molybdenum borosilicide (Mo5SiB2)
Bandgap: 0 eV

scandium monosilicide (ScSi)
Bandgap: 0 eV